Measured properties

## P (Cmce, black, orthorhombic, from high-temperature intrinsic regime)
Experimental results
band gap: 0.33 eV

## GaN (film, hexagonal, band-to-band emission peak, cathodoluminescence, 280 K)
Experimental results
band gap: 3.42 eV